Reported measurements

compound	linear thermal expansion coefficient (experimental) [10⁻⁶/K]
Mo (polycrystal, unannealed wire, mean coefficient up to this temperature, 1773 K)	6.2
Al2TiO5 (along a, 298 to 873 K)	11.8
Zn (200 K)	28.8
Ni (fcc, 293 to 373 K)	13.1
NH4Br (CsCl structure, 298 K)	57.9
VC (673 K)	7.7
CrN (film, industrial PVD coating)	9.4
PrBaCo2O5 (double perovskite, oxygen excess, O5+delta)	24.6
Yb2O3 (Ia-3, C-type rare earth, approximate common value for several sesquioxides, 933 to 1803 K)	9.4
ZnS (F-43m, zincblende, 300 K)	7.1
Mn (293 K)	21.6
NaAl11O17 (β-alumina, along a, 293 to 1178 K)	8
Mg2Si2O6 (P21/c, clinoenstatite, mean from room temperature, along a*)	8.2
La0.90Sr0.10MnO3 (ceramic, rhombohedral, porous sintered body, 1173 K)	12.18
Y2(WO4)3 (Pbcn, ceramic, orthorhombic Sc2(WO4)3 type, bulk average, sintered)	-5.8
Se (at STP)	37